Laboratory data

According to lab measurements, C (monolayer, graphene, single-layer graphene supported on PMMA, in the basal plane) has a thermal conductivity of 365 W/(m K). According to lab measurements, MgO (ceramic, 1273 K) has a thermal conductivity of 7 W/(m K).